[experimental] KAlSi3O8 (microcline, 273 K): heat capacity = 190 J/(mol K)
[experimental] InAs (F-43m, zincblende): heat capacity = 47 J/(mol K)